According to lab measurements, Al2SiO5 (kyanite, 298 K) has a standard entropy of 83 J/(mol K). According to lab measurements, Re (P63/mmc, hcp, uncertain, 298 K) has a standard entropy of 37 J/(mol K). According to lab measurements, Cu2O (298.15 K) has a standard entropy of 92 J/(mol K). According to lab measurements, FeO (298 K) has a standard entropy of 59 J/(mol K). According to lab measurements, Ti (298 K) has a standard entropy of 31 J/(mol K). According to lab measurements, P4S10 (298 K) has a standard entropy of 382 J/(mol K). According to lab measurements, PbO (298 K) has a standard entropy of 71 J/(mol K). According to lab measurements, AlSb (298 K) has a standard entropy of 65 J/(mol K).